Laboratory data

- B2O3 (amorphous, 298 K): standard entropy (measured) 78.66 J/(mol K)
- Sn (white, 298 K): standard entropy (measured) 51.2 J/(mol K)
- Mg2V2O7 (298 K): standard entropy (measured) 200.1 J/(mol K)
- MnCO3 (amorphous, 298 K): standard entropy (measured) 112.97 J/(mol K)
- CaF2 (fluorite, 298 K): standard entropy (measured) 68.83 J/(mol K)
- NpO2 (298 K): standard entropy (measured) 80.3 J/(mol K)
- PbO (298 K): standard entropy (measured) 66 J/(mol K)
- Ga (298 K): standard entropy (measured) 41 J/(mol K)
- W5Si3: standard entropy (measured) 230 J/(mol K)
- FeS2 (Pnnm, marcasite, 298 K): standard entropy (measured) 53.86 J/(mol K)
- HgO (montroydite, 298 K): standard entropy (measured) 70.3 J/(mol K)
- B (amorphous, 298 K): standard entropy (measured) 6.5 J/(mol K)